## P (black phosphorus)
Experimental results
density: 2.69 g/cm³

## InAs (F-43m, zincblende)
Experimental results
density: 5.667 g/cm³

## Sm2(SO4)3(H2O)8
Experimental results
density: 2.92 g/cm³

## AlP (F-43m, zincblende, calculated from unit cell)
Experimental results
density: 2.424 g/cm³

## BN (P63/mmc, hexagonal (graphite type))
Experimental results
density: 2.2 g/cm³

## BaSiO3(H2O)6 (orthorhombic, 298 K)
Experimental results
density: 2.59 g/cm³

## SnSO4
Experimental results
density: 4.15 g/cm³

## Na2SnSe3 (monoclinic, experimental density)
Experimental results
density: 3.92 g/cm³

## Na2B4O7(H2O)10 (borax, given as specific gravity)
Experimental results
density: 1.71 g/cm³

## CsNO3
Experimental results
density: 3.687 g/cm³

## ZnSnP2 (chalcopyrite)
Experimental results
density: 4.527 g/cm³

## CaCl2(H2O)6 (298 K)
Experimental results
density: 1.7 g/cm³